Experiment gives Co (α, hcp) a shear modulus of 75 GPa. Experiment gives RbCl (polycrystal, 298 K) a shear modulus of 7.4 GPa. Experiments find that SiO2 (amorphous, fused quartz) has a shear modulus of 32 GPa. Experiments find that SnSe (Pnma, α) has a shear modulus of 16 GPa. Experiment gives HgI2 (tetragonal, Hill average from single-crystal constants, 293 K) a shear modulus of 5.85 GPa. Experiment gives Ca3Al2(SiO4)3 (Ia-3d, grossular garnet, isotropic average, 300 K) a shear modulus of 106.9 GPa. Experiment gives BaSO4 (barite, isotropic polycrystal average) a shear modulus of 22.3 GPa. Experiments find that WC has a shear modulus of 280 GPa.